Researchers measured BN (P63/mmc, hexagonal) and found that its unit cell is a = 2.504 Å, c = 6.661 Å.

When CoO2 is measured, the unit cell is a = 2.806 Å.

When CdS (film, hexagonal (α-CdS), chemical bath deposited, CdCl2 treated) is measured, the unit cell is a = 4.14 Å, c = 6.72 Å.

Researchers measured NiSb2O4 (PbPb2O4 type) and found that its unit cell is a = 8.37 Å, c = 5.92 Å.

When AlO(OH) (γ, boehmite) is measured, the unit cell is a = 3.69 Å, b = 12.24 Å, c = 2.86 Å.

When ZnTm2S4 (olivine type) is measured, the unit cell is b = 7.769 Å.

Researchers measured Zr6Co16Si7 (Fm-3m, Mg6Cu16Si7 type) and found that its unit cell is a = 11.417 Å.

Researchers measured Fe2Cr0.97Mn0.03Al (powder, B2 type, disordered, Heusler-type cell, twice the B2 cell edge, 298 K) and found that its unit cell is a = 5.841 Å.

When CdGa2S4 (thiogallate) is measured, the unit cell is a = 5.577 Å, c = 10.08 Å.

Researchers measured Al21Fe3Si5 (cubic) and found that its unit cell is a = 12.52 Å.

When MgEr6Ge2S14 (hexagonal) is measured, the unit cell is a = 9.694 Å, c = 5.799 Å.

Researchers measured Ca3Ga5 and found that its unit cell is a = 4.463 Å, b = 10.799 Å, c = 15.025 Å.